Values from experiment

formula & method & density [g/cm³] \\
\hline
(NH4)2OsCl6 (cubic, 298 K) & experiment & 2.9 \\
Cu (oxygen-free copper) & experiment & 9 \\
MnZn2SiO4(OH)2 (P21/c, hodgkinsonite) & experiment & 4.1 \\
Pt3Fe (Pm-3m, isoferroplatinum, calculated from X-ray cell) & experiment & 18 \\
Ca(VO3)2(H2O)2 (P-1, metarossite, calculated from X-ray cell) & experiment & 2.8 \\
MgSiO3 (perovskite, 298 K) & experiment & 4.1 \\
TlCl3 (298 K) & experiment & 4.7 \\
K2MgF4 & experiment & 2.9 \\
Na2CO3(H2O)10 (natron, specific gravity) & experiment & 1.5 \\
Lu2Co17 (P63/mmc, Th2Ni17 type) & experiment & 9.4 \\
LiCoO2 (layered, theoretical (crystallographic) density) & experiment & 5.1 \\
HgSe (F-43m, zincblende, calculated from unit cell) & experiment & 8.2 \\
Cu (rounded value, 298 K) & experiment & 8.9 \\
Mg2B6O11(H2O)15 (P21/c, inderite, calculated from X-ray cell) & experiment & 1.8 \\
AlN (whisker) & experiment & 3.3 \\
B (γ (orthorhombic)) & experiment & 2.5 \\